formula & method & formation enthalpy [kJ/mol] \\
\hline
KO3 (298 K) & experiment & -259.4 \\
MnCl2 (298 K) & experiment & -488.8 \\
MgSiO3 (Pbca, orthoenstatite, 298 K) & experiment & -1546.3 \\
SrUO4 (β (orthorhombic), 298.15 K) & experiment & -1990.8 \\